As measured, ZrI4 (298.15 K) is found to have a formation enthalpy of -115.1 kcal/mol. As measured, SrBr2 (298 K) is found to have a formation enthalpy of -171 kcal/mol. As measured, ZnSO4(H2O)6 (298 K) is found to have a formation enthalpy of -663.8 kcal/mol. As measured, AlSb (F-43m, sphalerite, extrapolated from 800 K with constant ΔCp, 298 K) is found to have a formation enthalpy of -12.44 kcal/mol. As measured, CdF2 (298 K) is found to have a formation enthalpy of -164.9 kcal/mol. As measured, Hg2NBr is found to have a formation enthalpy of 15 kcal/mol. As measured, Na3HP2O7(H2O) (298 K) is found to have a formation enthalpy of -788.2 kcal/mol. NH4N3 (solid) was studied experimentally, and its formation enthalpy equals 26.79 kcal/mol. As measured, CaSO4 (291 K) is found to have a formation enthalpy of -340.4 kcal/mol. KCNS was studied experimentally, and its formation enthalpy equals -47.4 kcal/mol. LiH (Fm-3m, rock-salt, approximate value) was studied experimentally, and its formation enthalpy equals -22 kcal/mol. As measured, MgS (298 K) is found to have a formation enthalpy of -84 kcal/mol. As measured, NiCl2(H2O)6 (298.15 K) is found to have a formation enthalpy of -502.67 kcal/mol. CsClO4 (298 K) was studied experimentally, and its formation enthalpy equals -103.86 kcal/mol. CrI2 (298 K) was studied experimentally, and its formation enthalpy equals -37.8 kcal/mol. Ba3(PO4)2 (298 K) was studied experimentally, and its formation enthalpy equals -992 kcal/mol. As measured, NaF (NaCl type, 298 K) is found to have a formation enthalpy of -136 kcal/mol. As measured, Fe(OH)3 (precipitated, 298.15 K) is found to have a formation enthalpy of -196.7 kcal/mol. CsCl was studied experimentally, and its formation enthalpy equals -106.2 kcal/mol. As measured, Sn3Na4 (298 K) is found to have a formation enthalpy of -56 kcal/mol. H4P2O7 (relative to white phosphorus) was studied experimentally, and its formation enthalpy equals -538 kcal/mol. As measured, FeBr3 (R-3, BiI3 type, 298 K) is found to have a formation enthalpy of -63.5 kcal/mol. As measured, ZnTe (F-43m, zincblende, 298 K) is found to have a formation enthalpy of -28.5 kcal/mol. As measured, Bi2S3 (298 K) is found to have a formation enthalpy of -37.2 kcal/mol.